Na3Sb (P63/mmc, Na3As type) | measured | density 2.7 g/cm³
(Sm0.5La0.5)2Zr2O7 (ceramic, pyrochlore, theoretical density from XRD cell) | measured | density 6.4 g/cm³
Ga2S3 | measured | density 3.7 g/cm³
Nd3B2N4 (orthorhombic) | measured | density 7.1 g/cm³
Te (silver-white) | measured | density 6.2 g/cm³
Na2B4O7(H2O)10 (C2/c, borax, X-ray density, 298 K) | measured | density 1.7 g/cm³
ZrC | measured | density 6.7 g/cm³
(NH4)4Th(SO4)4(H2O)2 | measured | density 2.5 g/cm³
Ga2O3 (β) | measured | density 5.9 g/cm³
CuSnCrS4 (cubic, calculated from lattice parameter) | measured | density 4.6 g/cm³
Mn3Co3Si (Pnnm, X phase, X-ray density) | measured | density 7 g/cm³
MnO2 (P42/mnm, pyrolusite, from unit cell) | measured | density 5.2 g/cm³
Re (P63/mmc, hcp, 293 K) | measured | density 21 g/cm³
As2Se3 (amorphous, 298 K) | measured | density 4.6 g/cm³
Ti (unalloyed commercial titanium) | measured | density 4.5 g/cm³
CaSO4(H2O)2 (gypsum, given as specific gravity) | measured | density 2.3 g/cm³
Li2SiO3 (amorphous) | measured | density 2.3 g/cm³
Ba5Bi3 (P63/mcm, Mn5Si3 type) | measured | density 6.3 g/cm³
CeC2 | measured | density 5.6 g/cm³
ZnGa2Te4 (defect chalcopyrite or defect stannite, 298 K) | measured | density 5.6 g/cm³
CaMg2Al(SiAl3O10)(OH)2 (clintonite) | measured | density 3.1 g/cm³
LaFe0.93Zn0.07O3 (Pnma, powder, orthorhombic perovskite, Pbnm) | measured | density 6.7 g/cm³
BaTiSi3O9 (P-6c2, benitoite, measured specific gravity) | measured | density 3.6 g/cm³
NiSO4(H2O)7 (orthorhombic) | measured | density 1.9 g/cm³